Values from experiment

SiC (P63mc, (0001) face, 4H, deposited graphene contact, average of local values, with C) | measured | Schottky barrier for electrons 0.85 eV
Si (n-type, silicide contact, with CrSi2) | measured | Schottky barrier for electrons 0.57 eV
GaAs ((100) face, 1e+17 carriers per cm³, n-type, Ti/Pt/Au contact annealed at 480 °C, normal (undegraded) regions, with Ti) | measured | Schottky barrier for electrons 0.82 eV
SiC (P63mc, (0001) face, 4H, n-type, contact annealed at 500 C, with Ti) | measured | Schottky barrier for electrons 1.23 eV
ZnS (n-type, with Ag) | measured | Schottky barrier for electrons 1.9 eV
InP (1e+16 carriers per cm³, oxidised surface with thin interfacial oxide, ideality factor 1.48, with Au, 298 K) | measured | Schottky barrier for electrons 0.76 eV
Si ((111) face, n-type Si, polycrystalline randomly oriented IrSi, with IrSi) | measured | Schottky barrier for electrons 0.888 eV
Se (amorphous, with Au) | measured | Schottky barrier for electrons 1.3 eV
GaAs ((110) face, cleaved surface, with Au) | measured | Schottky barrier for electrons 0.9 eV
Si (n-type, approximate, with PtSi) | measured | Schottky barrier for electrons 0.85 eV
GaAs ((110) face, in situ cleaved, n-type, with In) | measured | Schottky barrier for electrons 0.65 eV
CdS (in air, with Ru) | measured | Schottky barrier for electrons 1.28 eV